- RbFe(MoO4)2 (trigonal, magnetically induced, below ferroelectric transition): spontaneous polarisation (experimental) 0.0005 μC/cm²
- Pb(Co0.5W0.5)O3 (perovskite, may be a minimum value from hysteresis loops, 78 K): spontaneous polarisation (experimental) 24 μC/cm²